Cu5FeS4 (at 546 nm, bornite) by measurement -> reflectance 18.5 %